Laboratory data

MgO (Fm-3m, rock-salt) | measured | Young's modulus 300 GPa
SiC | measured | Young's modulus 390 GPa
Ti | measured | Young's modulus 102.2 GPa
Al2O3 (sapphire, 4.2 K) | measured | Young's modulus 435 GPa
SiC (whisker, along fibre axis) | measured | Young's modulus 411.88 GPa
Zn (hcp) | measured | Young's modulus 108 GPa
Ni (99% Ni) | measured | Young's modulus 215 GPa
SiC (ceramic, density 3120 kg/m3) | measured | Young's modulus 434 GPa
SiC (ceramic, 6H, sintered with 0.6 wt% B and 2 wt% C, 1.9% porosity, 96% 6H) | measured | Young's modulus 401 GPa
Nd | measured | Young's modulus 42.3 GPa
Al2O3 (ceramic, averaged over window operating temperatures) | measured | Young's modulus 370 GPa
SiC (ceramic, α, sintered, secant modulus, not corrected for porosity, 1273 K) | measured | Young's modulus 417 GPa
Al3BC3 (ceramic) | measured | Young's modulus 163 GPa
Au (298 K) | measured | Young's modulus 79.979 GPa
Fe (α (bcc)) | measured | Young's modulus 208.2 GPa
Fe (whisker) | measured | Young's modulus 190 GPa
Al2O3 (ceramic, 99% pure, density 3.83 g/cm3, 298 K) | measured | Young's modulus 344.74 GPa
Al2O3 (ceramic, 99.8% alumina ceramic) | measured | Young's modulus 385 GPa
BeO (ceramic, dense-sintered, 1523 K) | measured | Young's modulus 107.87 GPa
SiC (ceramic, hot-pressed, grade SiC-N) | measured | Young's modulus 453 GPa
Ce0.9Gd0.1O1.95 (ceramic, oxygen content 1.95-δ) | measured | Young's modulus 200 GPa
Pt (polycrystal, medium wire) | measured | Young's modulus 168.2 GPa
TaC (face centered cubic, 293 K) | measured | Young's modulus 511 GPa
Al2O3 (approximate, substrate) | measured | Young's modulus 415 GPa